By experiment, one obtains for BeSO4 (273 to 373 K) a heat capacity of 20.8 cal/(mol K). By experiment, one obtains for KMnO4 (298 K) a heat capacity of 28.5 cal/(mol K). By experiment, one obtains for NbC0.980 (298.15 K) a heat capacity of 8.79 cal/(mol K). Measurements on I2 (298 K) yield a heat capacity of 13 cal/(mol K). Measurements on Cr2N (293 K) yield a heat capacity of 17.23 cal/(mol K). By experiment, one obtains for Ag2WO4 (298 K) a heat capacity of 35.47 cal/(mol K). By experiment, one obtains for Pr (P63/mmc, dhcp) a heat capacity of 6.45 cal/(mol K). By experiment, one obtains for La (273 K) a heat capacity of 6.27 cal/(mol K). By experiment, one obtains for Co2SiO4 (298 K) a heat capacity of 32.014 cal/(mol K). Measurements on Al6Si2O13 (mullite, 298 K) yield a heat capacity of 77.83 cal/(mol K). Measurements on Ag (constant pressure, 293 K) yield a heat capacity of 6.1 cal/(mol K). By experiment, one obtains for NdS (298 K) a heat capacity of 11.636 cal/(mol K). By experiment, one obtains for CoSi (293 K) a heat capacity of 10.6 cal/(mol K). By experiment, one obtains for BeAl6O10 (298 K) a heat capacity of 63.38 cal/(mol K). Measurements on CuS (298 K) yield a heat capacity of 11.4 cal/(mol K). Measurements on Nb2O5 (high temp. form, 298 K) yield a heat capacity of 31.57 cal/(mol K). By experiment, one obtains for BaTiO3 (298 K) a heat capacity of 24.49 cal/(mol K). By experiment, one obtains for B (298 K) a heat capacity of 2.6 cal/(mol K). By experiment, one obtains for KH2PO4 (298 K) a heat capacity of 27.765 cal/(mol K). Measurements on LiAlO2 (298 K) yield a heat capacity of 16.21 cal/(mol K). Measurements on YF3 (orthorhombic, 298 K) yield a heat capacity of 22.759 cal/(mol K). Measurements on Ni7Si13 (298 K) yield a heat capacity of 105.44 cal/(mol K). Measurements on NH4CN (283 K) yield a heat capacity of 31.49 cal/(mol K). By experiment, one obtains for Cu2S (α, constant value from heat content over the range, 298 to 376 K) a heat capacity of 19.5 cal/(mol K). By experiment, one obtains for AuCu3 (298.15 K) a heat capacity of 24 cal/(mol K). Measurements on CrCl2 (298 K) yield a heat capacity of 16.87 cal/(mol K). By experiment, one obtains for Dy (P63/mmc, hcp, 298 K) a heat capacity of 6.73 cal/(mol K). By experiment, one obtains for Li4SiO4 (298 K) a heat capacity of 35.045 cal/(mol K). By experiment, one obtains for Si (Fd-3m, diamond, 300 K) a heat capacity of 4.8 cal/(mol K). Measurements on Co (α, 298 K) yield a heat capacity of 5.926 cal/(mol K). By experiment, one obtains for TlHF2 (298 K) a heat capacity of 21.35 cal/(mol K). By experiment, one obtains for Cd (298 K) a heat capacity of 6.197 cal/(mol K).